| composition | density [g/cm³], measured |
|---|---|
| RbGaSnS4 (α, cubic, calculated from X-ray cell) | 3.5 |